Values from experiment

By experiment, one obtains for TiVO3(OH) (P21/c, tivanite, calculated from X-ray cell) a density of 4.17 g/cm³.
By experiment, one obtains for CaMn2O4 (marokite, measured specific gravity) a density of 4.64 g/cm³.
Measurements on TiO2 (Pbca, brookite, arkansite variety, rounded value) yield a density of 4 g/cm³.
Measurements on AmH3 (298 K) yield a density of 9.76 g/cm³.
Measurements on Cu2(PO4)(OH) (Pnnm, libethenite, calculated from unit cell) yield a density of 3.93 g/cm³.
By experiment, one obtains for Ag2Te a density of 8.318 g/cm³.
Measurements on Mg21Ga5Hg3 (I41/a, Ge8Pd21 type, calculated from X-ray cell) yield a density of 4.004 g/cm³.
By experiment, one obtains for FeOF (P42/mnm, rutile, X-ray density) a density of 4.55 g/cm³.
By experiment, one obtains for NH4HS (298 K) a density of 1.2 g/cm³.
By experiment, one obtains for Nb3B2 (tetragonal, theoretical density) a density of 7.95 g/cm³.
By experiment, one obtains for ZnIn2Se4 (tetragonal, experimental density) a density of 5.36 g/cm³.
By experiment, one obtains for Na2SO4 (thenardite, 298 K) a density of 2.664 g/cm³.
Measurements on MoC yield a density of 8.78 g/cm³.
Measurements on Pu3In (Pm-3m, AuCu3 type) yield a density of 13.3 g/cm³.
Measurements on V2O3 (295.2 K) yield a density of 4.843 g/cm³.
Measurements on ZrBr2 yield a density of 5 g/cm³.